Reported measurements

- YNi2B2C (I4/mmm, film, sputtered on MgO, post-annealed at 1050 C, c-axis oriented): superconducting temperature (measured) 15 K